{"formula": "CsF (Fm-3m, NaCl structure, 100 K)", "source": "experimental", "linear thermal expansion coefficient [10⁻⁶/K]": 24}
{"formula": "Pu (polycrystal, approximate, 293 K)", "source": "experimental", "linear thermal expansion coefficient [10⁻⁶/K]": 50}